Laboratory data

According to lab measurements, Ge (Fd-3m, diamond structure) has a microindentation hardness of 7.644 GPa.
In the laboratory, TaC shows a microindentation hardness of 15.47 GPa.
According to lab measurements, ZrSi2 (film, approximate, sputtered in pure Ar with -100 V substrate bias) has a microindentation hardness of 17 GPa.
In the laboratory, Cr3Si shows a microindentation hardness of 10.05 GPa.
In the laboratory, SiO2 (quartz, indenter axis parallel to crystal main axis, load 0.49 N, along c) shows a microindentation hardness of 12.357 GPa.
In the laboratory, AlN (ceramic) shows a microindentation hardness of 18 GPa.
According to lab measurements, Al8FeMg3Si6 (P-62m, π, hexagonal, 298 K) has a microindentation hardness of 5.85 GPa.
In the laboratory, HfB2 (hexagonal) shows a microindentation hardness of 28 GPa.
In the laboratory, C (diamond) shows a microindentation hardness of 100 GPa.
In the laboratory, ZnSnP2 (I-42d, chalcopyrite) shows a microindentation hardness of 7 GPa.
In the laboratory, ZnSe (F-43m, zincblende) shows a microindentation hardness of 1.35 GPa.
In the laboratory, Si3N4 shows a microindentation hardness of 32.63 GPa.
In the laboratory, SnO2 (P42/mnm, cassiterite, load 0.49 N) shows a microindentation hardness of 13.534 GPa.
According to lab measurements, W2C has a microindentation hardness of 20 GPa.
In the laboratory, TiC (ceramic) shows a microindentation hardness of 31.4 GPa.
According to lab measurements, Cu2CdSnSe4 (I-42m, stannite, 300 K) has a microindentation hardness of 1.5 GPa.
In the laboratory, Cu2GeSe3 (298 K) shows a microindentation hardness of 3.84 GPa.
In the laboratory, CdTe shows a microindentation hardness of 0.6 GPa.
According to lab measurements, TiC (cubic) has a microindentation hardness of 30 GPa.
According to lab measurements, TiN (film, arc coating on WC-Co, after 400 °C air anneal) has a microindentation hardness of 33.8 GPa.
In the laboratory, Al2O3 (ceramic, approximate typical value, fine-grain, high-purity, porosity <1%, load 0.1-2.5 kg) shows a microindentation hardness of 19 GPa.
According to lab measurements, C (Fd-3m, diamond) has a microindentation hardness of 98.655 GPa.
In the laboratory, MoB (α, load 0.5 N, 298 K) shows a microindentation hardness of 23 GPa.
According to lab measurements, BN (F-43m, polycrystal, sphalerite, made by direct transition from pyrolytic BN, sample with weaker C luminescence band) has a microindentation hardness of 48.5 GPa.
According to lab measurements, CeB6 (load 0.3 N, 298 K) has a microindentation hardness of 30.8 GPa.
According to lab measurements, Ga2O3 (C2/m, (010) face, β) has a microindentation hardness of 6.44 GPa.
According to lab measurements, HfO2 (293 K) has a microindentation hardness of 7.65 GPa.
According to lab measurements, HfN (cubic, 298 K) has a microindentation hardness of 18 GPa.
In the laboratory, TiC (Fm-3m, NaCl type) shows a microindentation hardness of 28.5 GPa.
In the laboratory, Si3N4 (β, prismatic plane, 1 g load) shows a microindentation hardness of 45 GPa.
In the laboratory, TiB2 (ceramic, 0.1 kg load, >97% dense) shows a microindentation hardness of 28.7 GPa.
According to lab measurements, W2B (load 1.5 N, 298 K) has a microindentation hardness of 23.7 GPa.